Experiment gives Ag3Mn2Pb4Sb7As4S24 (P21/c, oyonite, shortest at pure Pb site M8, for Pb-S, 293 K) a bond length of 2.84 Å. Experiment gives GdB6 (Pm-3m, CaB6 type, for Gd-B) a bond length of 3.032 Å. Experiment gives Rb6C60 (powder, bcc, for Rb-Rb) a bond length of 4.11 Å. Experiment gives Na2Pd(CN)4(H2O)3 (ion 1, C2-N2, uncorrected for thermal motion, for C-N) a bond length of 1.139 Å. Experiments find that MnP4 (triclinic 6-layer (6L), average, P atoms with two P neighbours, for P-P) has a bond length of 2.221 Å. Experiments find that KMnF4 (short axial bond, first Mn site, for Mn-F, 19.1 K) has a bond length of 1.808 Å. Experiment gives ScAlO3 (Pnma, GdFeO3-type perovskite, mean over the BO6 octahedron, for Al-O) a bond length of 1.901 Å. Experiment gives Ca0.936Mg0.064CO3 (R-3c, calcite, biogenic magnesian calcite, for C-O) a bond length of 1.279 Å. Experiments find that MoS2 (P63/mmc, 2H, bulk layers, derived from bulk coordinates, for Mo-S) has a bond length of 2.422 Å. Experiment gives CrSb2 (Pnnm, marcasite, two of the six metal-anion distances, for Cr-Sb) a bond length of 2.75 Å. Experiment gives AgN(CN)2 (Pnma, orthorhombic, shorter of two Ag-N bonds, for Ag-N) a bond length of 2.08 Å. Experiment gives RbBr (Fm-3m, NaCl type, for Rb-Br) a bond length of 3.425 Å. Experiments find that CoSbS (Pbca, pararammelsbergite type, two of three, for Co-S, 298 K) has a bond length of 2.306 Å. Experiments find that CaAl2Si6O16(H2O)4 (yugawaralite, mean over one SiO4 tetrahedron, for Si-O) has a bond length of 1.6 Å. Experiments find that FeSb2 (Pnnm, longer of two Fe-Sb distances, for Fe-Sb) has a bond length of 2.6 Å. Experiments find that CuBr2 (short bonds of Jahn-Teller distorted octahedron, for Cu-Br) has a bond length of 2.4 Å. Experiment gives YTaO4 (M' (monoclinic), average over eightfold coordination, for Y-O) a bond length of 2.355 Å. Experiment gives CsCl (crystal at melting point, for Cs-Cl) a bond length of 3.57 Å. Experiment gives Mn0.33NbS2 (P6322, shorter of two Nb-S distances, for Nb-S) a bond length of 2.472 Å. Experiments find that Zr (Im-3m, bcc, for Zr-Zr, 1140 K) has a bond length of 3.13 Å. Experiments find that Na12Mg7(SO4)13(H2O)15 (R-3, loeweite, Na(2) site, shortest, for Na-O) has a bond length of 2.31 Å. Experiments find that Al5BO9 (mean over AlO6 octahedron, for Al-O, 298 K) has a bond length of 1.9004 Å. Experiment gives InSb (ZnS type, for In-Sb) a bond length of 2.805 Å. Experiment gives BaO (average, coordination number 6, for Ba-O) a bond length of 2.76 Å.